Measured properties

GaAs (n-type, highest reported value, with Ir, 300 K) | lab-measured | Schottky barrier for electrons 0.91 eV
SiC (P63mc, film, 4H, n-type epilayer 150 um, ideality factor 1.2, with Ni, 298 K) | lab-measured | Schottky barrier for electrons 1.4 eV